Laboratory data

- Ba0.88Ca0.12Zr0.12Ti0.88O3 (ceramic, UV-visible): optical gap (experimental) 3.15 eV